Take the band gap of MgSiP₂ to be 2.03 eV. CdSiP₂ has a band gap of approximately 2.2 eV. For CaGaSi, the band gap is zero. Rh₃Si₅Y₂ is metallic, so its band gap is 0 eV.